Na2HAsO4(H2O)7 (monoclinic) was studied experimentally, and its melting point equals 57 °C.

As measured, Gd (β) is found to have a melting point of 1310 °C.

Cu(NO3)2(H2O)6 (congruent, hydrate, metastable) was studied experimentally, and its melting point equals 25 °C.

As measured, La2S3 (approximate value) is found to have a melting point of 2100 °C.

Ni2P (hexagonal) was studied experimentally, and its melting point equals 1100 °C.

YAlO3 (perovskite) was studied experimentally, and its melting point equals 1880 °C.

As measured, Mg is found to have a melting point of 649 °C.

As measured, BeF2 is found to have a melting point of 547 °C.

As measured, P (yellow (white) P4) is found to have a melting point of 44 °C.

Ba (bcc) was studied experimentally, and its melting point equals 714 °C.

SeS2 was studied experimentally, and its melting point equals 111 °C.

As measured, Au (cubic) is found to have a melting point of 1060 °C.

UCl2F2 (incongruent) was studied experimentally, and its melting point equals 460 °C.

As measured, NaF is found to have a melting point of 991 °C.

As measured, Bi2S3 is found to have a melting point of 727 °C.

As measured, CrSi (cubic, incongruent (peritectic)) is found to have a melting point of 1460 °C.

NH4Al(SO4)2(H2O)12 was studied experimentally, and its melting point equals 95 °C.

As measured, Nb5Si3 is found to have a melting point of 2500 °C.

Sb2Se3 (congruent) was studied experimentally, and its melting point equals 617 °C.

Ta2O5 (β) was studied experimentally, and its melting point equals 1780 °C.

ErB66 (cubic) was studied experimentally, and its melting point equals 2150 °C.

As measured, TeO2 (P41212, paratellurite) is found to have a melting point of 733 °C.

Ne (solid) was studied experimentally, and its melting point equals -249 °C.

CoAl (CsCl type) was studied experimentally, and its melting point equals 1630 °C.